AlN (Fm-3m, rocksalt) by measurement -> bulk modulus 221 GPa
UO2 (Fm-3m, fluorite, from stiffness constants) by measurement -> bulk modulus 212.7 GPa
NaClO3 (from single-crystal elastic constants, 298 K) by measurement -> bulk modulus 25.6 GPa
Al2O3 (R-3c, α-Al2O3, adiabatic, Hill average of single-crystal constants, 298 K) by measurement -> bulk modulus 254.39 GPa
InSb by measurement -> bulk modulus 46.7 GPa
Er (P63/mmc, hcp, adiabatic) by measurement -> bulk modulus 44.913 GPa
ThGeO4 (I41/amd, powder, zircon, Birch-Murnaghan fit, K' = 4.0) by measurement -> bulk modulus 166 GPa
Pd (Fm-3m, fcc) by measurement -> bulk modulus 180.8 GPa
Au (from single-crystal elastic constants, 298 K) by measurement -> bulk modulus 175.4 GPa
Tl (298 K) by measurement -> bulk modulus 37 GPa
Fe0.866Si0.134 (α (bcc)) by measurement -> bulk modulus 175 GPa
Al (from single-crystal elastic constants, 298 K) by measurement -> bulk modulus 74.5 GPa
BN (P63mc, wurtzite) by measurement -> bulk modulus 390 GPa
KBr by measurement -> bulk modulus 15 GPa
KI (from single-crystal elastic constants, 80 K) by measurement -> bulk modulus 12.8 GPa
Nd (hexagonal) by measurement -> bulk modulus 32.67 GPa
Y3Fe5O12 (garnet, from single-crystal stiffnesses, 296 K) by measurement -> bulk modulus 161.5 GPa
CaMgSi2O6 (diopside, Reuss average from single-crystal elastic constants) by measurement -> bulk modulus 105 GPa
MgAl5.2O8.8 (Fd-3m, spinel, 298 K) by measurement -> bulk modulus 202 GPa
RbCoF3 (Pm-3m, perovskite (cubic), adiabatic, 295 K) by measurement -> bulk modulus 80.13 GPa
GaAs (F-43m, zincblende) by measurement -> bulk modulus 77 GPa
SrO by measurement -> bulk modulus 91 GPa
LiNbO3 by measurement -> bulk modulus 105.8 GPa
CdTe (cubic, 298 K) by measurement -> bulk modulus 42.4 GPa
Mg (isothermal) by measurement -> bulk modulus 33.6 GPa
Mg3Al2Si3O12 (pyrope) by measurement -> bulk modulus 171 GPa
ThO2 (298 K) by measurement -> bulk modulus 193 GPa
Gd by measurement -> bulk modulus 37.9 GPa
Mg0.8Fe0.2SiO3 (bronzite) by measurement -> bulk modulus 98.8 GPa
TaV2 (Fd-3m, C15, 298 K) by measurement -> bulk modulus 194 GPa
Y (P63/mmc, hcp) by measurement -> bulk modulus 41 GPa
Rb3C60 (cubic, from a modified equation of state, 300 K) by measurement -> bulk modulus 20.5 GPa